{"formula": "NaV2O5 (V1-O1 bond, for V-O)", "source": "measured", "bond length [Å]": 1.69}
{"formula": "Sr3Fe2TeO9 (Pm-3m, cubic perovskite, for Sr-O)", "source": "measured", "bond length [Å]": 2.79}
{"formula": "Zn5(OH)8(NO3)2(H2O)2 (C2/m, tetrahedral Zn(3)-OH, two bonds, for Zn-O)", "source": "measured", "bond length [Å]": 1.937}
{"formula": "RbMnCl3(H2O)2 (Pcca, α, Cl(2) site, for Mn-Cl)", "source": "measured", "bond length [Å]": 2.531}
{"formula": "Pb0.45Ca0.55Fe0.5(Nb0.6Ta0.4)0.5O3 (ceramic, perovskite, average B-site to oxygen distance, for Fe/Nb/Ta-O)", "source": "measured", "bond length [Å]": 1.9683}
{"formula": "Th2Ni17 (P63/mmc, Th2Ni17 type, Ni(1)-Ni(1) pair, for Ni-Ni)", "source": "measured", "bond length [Å]": 2.28}
{"formula": "PdPS (PdPS type, for P-S)", "source": "measured", "bond length [Å]": 2.11}
{"formula": "NiAs2 (Pnnm, marcasite, four of the six metal-anion distances, for Ni-As)", "source": "measured", "bond length [Å]": 2.4}
{"formula": "Ge (crystalline Ge, for Ge-Ge)", "source": "measured", "bond length [Å]": 2.45}
{"formula": "Zn2Mo3O8 (metal-metal distance within Mo3 cluster, for Mo-Mo)", "source": "measured", "bond length [Å]": 2.524}
{"formula": "I2Cl6 (shorter I-Cl bond in I2Cl6 molecule, for I-Cl)", "source": "measured", "bond length [Å]": 2.38}
{"formula": "Ni2Mo6S8 (R-3, rhombohedral, shortest distance from M atom in site 1, for Ni-S)", "source": "measured", "bond length [Å]": 2.224}